When LaC2 (for C-C) is measured, the bond length is 1.3 Å.
Researchers measured FeB (Pnma, FeB type (B27), for B-B) and found that its bond length is 1.8 Å.
When Pt (Fm-3m, fcc, for Pt-Pt, 298 K) is measured, the bond length is 2.8 Å.
When Cs (for Cs-Cs) is measured, the bond length is 5.2 Å.
When K2Tc2Cl6 (Cc, for Tc-Tc) is measured, the bond length is 2 Å.
When VO2 (rutile type, other two of the six M-X bonds, for V-O) is measured, the bond length is 1.9 Å.
When Sb5O7I (Pc, 2MA, shortest of many Sb-O distances, Sb(2)-O(7), for Sb-O) is measured, the bond length is 1.9 Å.
Researchers measured Sb (rhombohedral, for Sb-Sb) and found that its bond length is 2.9 Å.
When Ba2BiInS5 (Cmc21, for Bi-S, 293 K) is measured, the bond length is 2.6 Å.
Researchers measured NpAs (Fm-3m, NaCl type (B1), for Np-As) and found that its bond length is 2.9 Å.
When PbTiO3 (perovskite, mean of 12 bonds, for Pb-O) is measured, the bond length is 2.8 Å.
When Fe0.95Cu0.05NbO4 (P2/c, polycrystal, monoclinic, nominal composition, for Nb-O, 298 K) is measured, the bond length is 1.9 Å.
When Mn2Si2O6 (P21/c, primitive clinopyroxene, mean of 6, M1 site, for Mn-O) is measured, the bond length is 2.2 Å.
When MgSO4(H2O)4 (water 2, H2, for O-H) is measured, the bond length is 0.93 Å.
Researchers measured Re (close-packed hexagonal, for Re-Re, 298 K) and found that its bond length is 2.7 Å.
When CsLiF2 (mean of 6 nearest F, for Cs-F) is measured, the bond length is 3.1 Å.
Researchers measured SiO2 (low quartz, mean Si-O distance, uncorrected for thermal motion, for Si-O, 298 K) and found that its bond length is 1.6 Å.
Researchers measured HfAl2 (P63/mmc, C14, for Hf-Hf) and found that its bond length is 3.2 Å.
When Al2SiO4F1.8(OH)0.2 (triclinic topaz, mean of fourth of four non-equivalent SiO4 tetrahedra, for Si-O) is measured, the bond length is 1.6 Å.
When SiO2 (quartz, mean of six structure refinements, for Si-O) is measured, the bond length is 1.6 Å.
Researchers measured Cd0.74Zn1.76Fe(P2O7)2 (C2221, mean of four, P2 site, for P-O) and found that its bond length is 1.5 Å.
Researchers measured Ba0.9Sr0.1Fe2O4 (Cmc21, orthorhombic, for Ba-O) and found that its bond length is 2.8 Å.
Researchers measured Mg2SiO4 (Pnma, olivine (forsterite), M2 site, polyhedron mean, for Mg-O) and found that its bond length is 2.1 Å.
Researchers measured CuSO4(H2O)5 (water 4, H2, for O-H) and found that its bond length is 0.94 Å.
Researchers measured NaN2H3BH3 (P21/c, for B-N, 298 K) and found that its bond length is 1.5 Å.
Researchers measured BeS (zincblende, for Be-S) and found that its bond length is 2.1 Å.
Researchers measured SbF3 (three closer neighbours, for Sb-F) and found that its bond length is 1.9 Å.
Researchers measured CoS (NiAs type, for Co-S) and found that its bond length is 2.3 Å.
Researchers measured Bi1.8Ce0.2Mo3O12 (powder, ordered defect scheelite, Mo(2)-O(9) bond, for Mo-O) and found that its bond length is 1.7 Å.
Researchers measured Zn5(OH)8(NO3)2(H2O)2 (C2/m, tetrahedral Zn(3)-OH2, for Zn-O) and found that its bond length is 2 Å.
When NaNH4SeO4(H2O)2 (II, Se(I)-O3, for Se-O, 148 K) is measured, the bond length is 1.7 Å.
When RbAmO2CO3 (KPuO2CO3 type, mean over 12 oxygen neighbours, for Rb-O) is measured, the bond length is 3.1 Å.